Reported measurements

MgMo2O7 by measurement -> unit cell a = 8.111 Å, b = 5.7 Å, c = 15.002 Å
Fe3O4 (Fd-3m, H1_1) by measurement -> unit cell a = 8.434 Å
ScO(OH) (γ, boehmite type) by measurement -> unit cell a = 3.24 Å
Na2ThF6 (β2, hexagonal) by measurement -> unit cell a = 5.99 Å, c = 3.81 Å
MnAs (NiAs type) by measurement -> unit cell a = 3.723 Å, c = 5.716 Å
KI (Fm-3m) by measurement -> unit cell a = 7.065 Å
SrCO3 (aragonite) by measurement -> unit cell a = 6.029 Å, b = 8.414 Å, c = 5.107 Å
CsUF6 (R-3, rhombohedral) by measurement -> unit cell a = 8.021 Å, c = 8.43 Å
Sr2GaSbO6 (tetragonal) by measurement -> unit cell a = 7.88 Å
Sb5O7I (P6/m, 2HC, high-temperature phase, above the transition) by measurement -> unit cell a = 6.77 Å, c = 12.8 Å
In2O3 (hexagonal) by measurement -> unit cell a = 5.487 Å, c = 14.51 Å
Ta2C (hexagonal) by measurement -> unit cell a = 3.09 Å, c = 4.92 Å